Values from experiment

As measured, Hg0.75Re0.25Sr2Ca2Cu3O8 (Hg-1223 type, vacuum-annealed, O8+delta) is found to have a superconducting temperature of 120 K. V3Al (Pm-3n, A15) was studied experimentally, and its superconducting temperature equals 14 K. As measured, BiIn2 (hexagonal, disordered) is found to have a superconducting temperature of 5.6 K. YBa2Cu3O7 (film, orthorhombic perovskite (123), on MgO substrate, oxygen content about 7) was studied experimentally, and its superconducting temperature equals 75 K. YbBa2Cu3O7 (Yb-123, highest reported, optimized doping, nominal oxygen content) was studied experimentally, and its superconducting temperature equals 89 K. As measured, Bi2Pd3 (P63/mmc, NiAs type) is found to have a superconducting temperature of 4 K. YIr2 (Fd-3m, C15) was studied experimentally, and its superconducting temperature equals 2.1 K. YNi1.86Pt0.14B2C (approximate, saturation value for Pt content of 0.14 and above) was studied experimentally, and its superconducting temperature equals 13 K.